By experiment, one obtains for Ge2Sb2Te5 (film, at 650 nm, HCP) a refractive index of 3.9.
By experiment, one obtains for BN (cubic) a refractive index of 2.1.
By experiment, one obtains for CaB2O2(OH)4 (at 589 nm, least principal value) a refractive index of 1.6.
By experiment, one obtains for Na2HAsO4(H2O)12 (at 589 nm, monoclinic, middle principal value) a refractive index of 1.4.
By experiment, one obtains for NaAlSi2O6 (at 589 nm, jadeite, greatest principal value) a refractive index of 1.7.
By experiment, one obtains for CaSO4 (at 589 nm, greatest principal value) a refractive index of 1.6.
Measurements on Hg2ClO (C2/c, at 671 nm, terlinguaite, middle principal value) yield a refractive index of 2.6.
Measurements on Mg3(PO4)2(H2O)8 (at 589 nm, bobierite, middle principal value) yield a refractive index of 1.5.
Measurements on MgSeO4(H2O)6 (at 589 nm, monoclinic, least principal value) yield a refractive index of 1.5.
Measurements on AgGaSe2 (I-42d, at 5300 nm, chalcopyrite, along c) yield a refractive index of 2.6.
By experiment, one obtains for HCaAsO4(H2O) (at 589 nm, greatest principal value) a refractive index of 1.6.
By experiment, one obtains for PbO (P4/nmm, at 671 nm, litharge (tetragonal, B10), along c) a refractive index of 2.5.